Laboratory data

As4O6 (cubic, 298 K) by measurement -> heat capacity 191.29 J/(mol K)
FeCO3 (R-3c, siderite, 298 K) by measurement -> heat capacity 82.13 J/(mol K)
Zr (mean over 0-100 C, 273 to 373 K) by measurement -> heat capacity 25.5 J/(mol K)
Sc (hexagonal, 298 K) by measurement -> heat capacity 25 J/(mol K)
Fe2O3 (298 K) by measurement -> heat capacity 104.9 J/(mol K)
Cu (listed as c_v, 293 K) by measurement -> heat capacity 24.3 J/(mol K)
Sn (I41/amd, β (white), 300 K) by measurement -> heat capacity 27.3 J/(mol K)
Pb (single value tabulated for 0-300 C) by measurement -> heat capacity 26.9 J/(mol K)
NbC0.93 (Fm-3m, B1, disordered carbon vacancies, 300 K) by measurement -> heat capacity 35.78 J/(mol K)
Co (323 K) by measurement -> heat capacity 25.45 J/(mol K)
U (298 K) by measurement -> heat capacity 27.65 J/(mol K)
U (Cmcm, α, 298.15 K) by measurement -> heat capacity 27.66 J/(mol K)
BiCl3 (298 K) by measurement -> heat capacity 105 J/(mol K)
Er2(SO4)3(H2O)8 (monoclinic, 298 K) by measurement -> heat capacity 581.7 J/(mol K)
SnCl2 (solidified from melt, 293 to 372 K) by measurement -> heat capacity 80.61 J/(mol K)
LiNbO3 (trigonal) by measurement -> heat capacity 93 J/(mol K)
ThO2 (296.52 K) by measurement -> heat capacity 61.62 J/(mol K)
Tl (293 to 373 K) by measurement -> heat capacity 27.4 J/(mol K)
Na2B4O7 (298 K) by measurement -> heat capacity 187.4 J/(mol K)
Lu (P63/mmc, hcp, 298 K) by measurement -> heat capacity 26.9 J/(mol K)
Si by measurement -> heat capacity 19.72 J/(mol K)
SbSI (polycrystal, 297.95 K) by measurement -> heat capacity 85.5 J/(mol K)
CsCl (298 K) by measurement -> heat capacity 53 J/(mol K)
SnO (298.15 K) by measurement -> heat capacity 47.77 J/(mol K)